Ba4.23Na1.77Nb9.77Ti0.23O30 (tetragonal, above orthorhombic-tetragonal transition) by measurement -> unit cell a = 17.63 Å, c = 7.995 Å
SmCo0.71Ge2 (CeNiSi2 type) by measurement -> unit cell a = 4.169 Å, b = 16.49 Å, c = 4.097 Å